Reported measurements

Experiments find that LiNbO3 (at 650 nm, in the basal plane, 298 K) has a refractive index of 2.3.
Experiment gives TlHSO4 (at 589 nm, α, middle principal value) a refractive index of 1.7.
Experiment gives TiO2 (P42/mnm, at 589 nm, rutile, natural crystal, along c) a refractive index of 2.9.
Experiment gives PbAl2(CO3)2(OH)4(H2O)2 (at 589 nm, dundasite, middle principal value) a refractive index of 1.7.
Experiments find that Si (at 1100 nm, 293 K) has a refractive index of 3.5.
Experiment gives Si (solar spectrum range) a refractive index of 3.5.
Experiment gives Au (film, at 2000 nm, thick annealed film) a refractive index of 0.54.
Experiment gives ZnTe (at 570 nm) a refractive index of 3.1.
Experiment gives NaCe(SO4)2(H2O) (crystals described as biaxial positive, greatest principal value) a refractive index of 1.6.
Experiment gives GeTe (distorted rock-salt, electronic part, low-frequency (long-wavelength) limit) a refractive index of 6.
Experiment gives UO3(H2O)2 (Pbca, at 589 nm, schoepite, least principal value) a refractive index of 1.7.
Experiment gives BaF2(HF)3 (at 589 nm, least principal value) a refractive index of 1.3.